Experimental results

compound	melting point (lab-measured) [°C]
Al2O3 (sapphire, 0.1 wt% Ti-doped)	2050
S (α-S8 (orthorhombic))	113
(XeF6)(IrF5)	116
Ti3O5 (monoclinic)	1777
B2S5	390
BaAl2F8	855
K2FeCl4 (incongruent)	380
EuGeS3 (triclinic, incongruent)	785
Cs2CrO4	982
TlF (orthorhombic)	322
POBr3	56
Fe3GeTe2 (incongruent)	837
LiNH2	374
Ni21P6Sn2 (liquidus of sample at compound composition)	991
Zn (commercial purity)	418
Co (99% Co)	1495
Fe3Se4 (hexagonal, incongruent)	725
CdGd4S7 (incongruent)	1615
K2Zn2(SO4)3	484
Cd3As2 (P42/nmc, tetragonal)	721
NdGeBO5	1170
ZnS (P63mc, wurtzite)	1700
Cr2O3 (eskolaite)	2239
Sb2Se3	618